Experiment gives Co(NO3)2(H2O)6 (at 589 nm, greatest principal value) a refractive index of 1.5.
Experiments find that SiO2 (amorphous, film, oxygen-implanted Si at 500 C) has a refractive index of 1.5.
Experiment gives Ta2O5 (film, antireflection coating) a refractive index of 2.2.
Experiment gives LiF (at 5000 nm) a refractive index of 1.3.